Measured properties

Experiments find that K2(H2PO4)(H3P2O7) (monoclinic) has a unit cell of a = 31.27 Å, b = 7.43 Å, c = 9.25 Å.
Experiment gives (CeS)1.16NbS2 (misfit layer structure, NbS2 sublattice, Fm2m) a unit cell of a = 3.31 Å, b = 5.76 Å, c = 22.82 Å.
Experiment gives CaNb2O(P2O7)(P4O13) a unit cell of a = 13.26 Å, b = 10.58 Å, c = 12.39 Å.
Experiments find that CaPb3 (Pm-3m, L1_2) has a unit cell of a = 4.89 Å.
Experiment gives Tl2Ba2CuO6 (I4/mmm, tetragonal Tl-2201, annealed in Ar, quenched from 813 K, Tc 65 K) a unit cell of a = 3.86 Å, c = 23.22 Å.
Experiments find that Pb10O(PO4)6 (apatite) has a unit cell of a = 9.84 Å, c = 7.43 Å.
Experiments find that Cu3Tl2FeSe4 (bukovite, natural mineral, slightly Cu-rich and Se-poor) has a unit cell of a = 3.98 Å, c = 13.7 Å.
Experiment gives CrCl3 (R-3, FeCl3 type) a unit cell of a = 6 Å.
Experiments find that YB12 (Fm-3m, cubic) has a unit cell of a = 7.47 Å.
Experiments find that Rb2Hg(CN)4 (R-3c, α) has a unit cell of a = 9.08 Å, c = 46.05 Å.
Experiment gives Sb (trigonal) a unit cell of a = 4.31 Å.
Experiments find that Ni13P3Sn8 (T4, Ni13P3Sn8 type, triclinic) has a unit cell of c = 13.18 Å.